| composition | refractive index, lab-measured |
|---|---|
| K2Ce(NO3)5(H2O)2 (at 1050 nm, middle principal value) | 1.5324 |
| Ca2Fe(CN)6(H2O)12 (at 589 nm, middle principal value) | 1.5818 |
| SiO2 (amorphous, silica glass, average index) | 1.46 |
| InP (at 2000 nm, 300 K) | 3.134 |
| PbMoO4 (I41/a, at 589 nm, wulfenite, in the basal plane) | 2.405 |
| Ca3Al2(SiO4)3 (at 589 nm, grossularite) | 1.73 |
| Na2SO4 (at 589 nm, middle principal value) | 1.477 |
| KAlSi3O8 (at 589 nm, sanidine, middle principal value) | 1.5248 |